Values from experiment

In the laboratory, KPb2Br5 (monoclinic) shows a monoclinic angle β of 90 °.
According to lab measurements, SbCl4N3 has a monoclinic angle β of 93.8 °.
In the laboratory, BaY2F8 shows a monoclinic angle β of 99.7 °.
According to lab measurements, Na4BaTi2B2Si10O30 (leucosphenite) has a monoclinic angle β of 93.35 °.
In the laboratory, XeF5(AsF6) (monoclinic) shows a monoclinic angle β of 91.57 °.
According to lab measurements, Pb14Sb30O5S54 (scainiite, monoclinic) has a monoclinic angle β of 104.09 °.
According to lab measurements, (Mg4.5Al1.5)(Si2.5Al1.5)O10(OH)8 (powder, aluminous clinochlore, monoclinic IIb-2) has a monoclinic angle β of 96.01 °.
In the laboratory, CuBi2(VO4)O2 (namibite) shows a monoclinic angle β of 109.7 °.